Measurements on WS2 (bilayer) yield a thermal conductivity of 53 W/(m K).

Measurements on LaRhO3 (polycrystal, GdFeO3 type, 300 K) yield a thermal conductivity of 1.5 W/(m K).

By experiment, one obtains for Nb (bcc, 300 K) a thermal conductivity of 53 W/(m K).

By experiment, one obtains for Si (4e+15 carriers per cm³, p-type, B-doped, 77 K) a thermal conductivity of 1500 W/(m K).

By experiment, one obtains for Ti0.31667Zr0.31667Hf0.31667V0.025Ta0.025CoSb (polycrystal, half-Heusler, lattice part, 323 K) a thermal conductivity of 4 W/(m K).

By experiment, one obtains for LiSrAlF6 (P-31c, along a) a thermal conductivity of 1.8 W/(m K).

By experiment, one obtains for Cu a thermal conductivity of 382.3 W/(m K).

By experiment, one obtains for NbCoNi0.05Sn (F-43m, polycrystal, half-Heusler, total, ball-milled and spark plasma sintered, 1023 K) a thermal conductivity of 4.48 W/(m K).

Measurements on Al (material prepared by melting) yield a thermal conductivity of 222 W/(m K).

By experiment, one obtains for Y3Sc2Ga3O12 (Ia-3d, garnet) a thermal conductivity of 6 W/(m K).

Measurements on Tl2ZrTe3 (cubic, 450 K) yield a thermal conductivity of 0.3 W/(m K).

By experiment, one obtains for Mo (90 K) a thermal conductivity of 183 W/(m K).

Measurements on SiC (ceramic, solid-state-sintered) yield a thermal conductivity of 102 W/(m K).

Measurements on KAlSi3O8 (orthoclase, 298 K) yield a thermal conductivity of 2.49 W/(m K).

Measurements on Ba7.65Ga14.42Si31.93 (Pm-3n, polycrystal, 1.4e+21 carriers per cm³, type-I clathrate, total, n-type, sintered, 298 K) yield a thermal conductivity of 2.19 W/(m K).

By experiment, one obtains for Nb (approximate, at unspecified elevated temperature) a thermal conductivity of 69.2 W/(m K).